Experimental results

| formula | Schottky barrier for electrons [eV], experimental |
|---|---|
| InP (n-type, vacuum-cleaved surface, with Ag, 300 K) | 0.57 |
| GaAs ((110) face, n-type, clean surface, with Sn) | 0.82 |
| SiO2 (amorphous, film, approximate value, with Al) | 3.1 |
| Si (n-type, with IrSi) | 0.97 |
| Si (n+ Si contact, with TiSi2) | 0.6 |
| Si ((100) face, n-type, with TiN) | 0.49 |
| GaSb ((110) face, in situ cleaved, n-type, with Ga) | 0.47 |
| ZnS (vacuum cleaved, with Ag, 300 K) | 1.65 |
| Ge (n-type, with Pb) | 0.56 |
| Ge (n-type, with Au) | 0.5 |
| SiC (P63mc, (000-1) face, 6H, n-type, C-face, as-deposited contact, with TaSi2) | 1.8 |
| Si (n-type Si, with GdSi2) | 0.37 |
| Al2O3 (film, thermally grown AlOx, 2.5 nm, with Ag, 77 K) | 2.71 |
| Si ((110) face, epitaxial, 7-fold type A {111} facets, with NiSi2) | 0.65 |
| ZnSe (vacuum cleaved, with Au, 300 K) | 1.36 |
| Si (n-type, amorphous alloy contact, annealed 400 C 30 min, with Ni36W64) | 0.65 |
| Si ((001) face, n-type, Co(4/8) interface, non-uniform junction, with CoSi2) | 0.67 |
| SiC (α, n-type, polycrystalline silicide contact, with Ti5Si3) | 0.9 |
| Si (n-type Si, with Cr) | 0.61 |
| Si ((100) face, bottom diode of implanted Si/CoSi2/Si, ideality 1.15, with CoSi2) | 0.78 |
| Si ((111) face, n-type, (1x1)i unreconstructed interface, zero-bias, ideality factor 1.08, with Ag, 298 K) | 0.74 |
| Hg0.3Cd0.7Te ((111) face, Br:HBr etched surface, with Au, 293 K) | 0.79 |
| GaAs (n-type, no heat treatment, ideality 1.01, with Au) | 0.85 |
| Si ((100) face, n-type, with YSi2) | 0.39 |
| Si ((111) face, n-Si with SiOx surface layer, with Hg) | 0.65 |
| Ge (n-type, with Ag, 300 K) | 0.54 |
| Si ((100) face, collector diode of spin-valve transistor, with Cu, 290 K) | 0.69 |
| Hg0.3Cd0.7Te ((111) face, I:KI:HBr etched surface, with Cu) | 0.737 |
| GaAs (n-type, amorphous alloy contact, as-sputtered, with Ir56Ta44) | 0.79 |
| SiC (P63mc, (000-1) face, 6H, laterally homogeneous, extrapolated to n=1, with Ti) | 1.11 |
| Ge (n-type; average where reported values spread, with Au, 300 K) | 0.59 |
| SiC (P63mc, 4H, n-type, unannealed contact, with Pt) | 1.39 |